Reported measurements

Ag (fcc) | experimental | vacancy formation energy 1.1 eV
Au (for Au) | experimental | vacancy formation energy 0.95 eV
Zn (for Zn) | experimental | vacancy formation energy 0.51 eV
Al (approximate value) | experimental | vacancy formation energy 0.7 eV
Na | experimental | vacancy formation energy 0.35 eV
Pt (fcc, for Pt) | experimental | vacancy formation energy 1.5 eV
V2O5 (doubly ionised vacancy, oxygen released as 1/2 O2 gas, for O) | experimental | vacancy formation energy 1.3 eV
Cd (monovacancy enthalpy, suggested value) | experimental | vacancy formation energy 0.41 eV
Ag | experimental | vacancy formation energy 1.1 eV
Au | experimental | vacancy formation energy 0.9 eV
W (for W) | experimental | vacancy formation energy 3.7 eV
Ag0.997Sb0.003 (dilute alloy, 0.3 at.% Sb, effective value) | experimental | vacancy formation energy 1.1 eV
Ag | experimental | vacancy formation energy 1.2 eV
CoSi2 (vacancy species not identified; uncertainty 0.7 eV; assumes all thermal vacancies quenched in) | experimental | vacancy formation energy 1.1 eV
Au (fcc) | experimental | vacancy formation energy 0.95 eV
Cu | experimental | vacancy formation energy 1.2 eV